Na0.5Dy0.5TeO4 (I41/a, scheelite type) by measurement -> unit cell a = 5.25 Å, c = 11.6 Å
CuO by measurement -> unit cell b = 3.43 Å
Y2WO6 (ε (high-temperature form)) by measurement -> unit cell a = 8.59 Å, b = 20.84 Å, c = 5.23 Å
(PbS)1.12VS2 (misfit layer, VS2 sublattice of misfit compound) by measurement -> unit cell b = 3.26 Å
SiO2 (silica-W) by measurement -> unit cell a = 8.37 Å, b = 5.16 Å, c = 4.76 Å
Ba(Sr0.5U0.5)O3 (perovskite, (NH4)3FeF6 type) by measurement -> unit cell a = 8.84 Å
AlAsO4 (orthorhombic, second orthorhombic modification) by measurement -> unit cell a = 10.4 Å, b = 8.73 Å, c = 7.4 Å
K8V8Mo4O36(H2O)12 by measurement -> unit cell a = 23.25 Å, b = 11.71 Å, c = 18.45 Å